compound & method & Young's modulus [GPa] \\
\hline
Fe (bcc, along [111]) & experiment & 276 \\